Reported measurements

By experiment, one obtains for Al6Si2O13 (mullite) a unit cell of a = 7.546 Å, b = 7.692 Å, c = 2.883 Å.